{"formula": "C (graphite, theoretical density from lattice)", "source": "experimental", "density [g/cm³]": 2.3}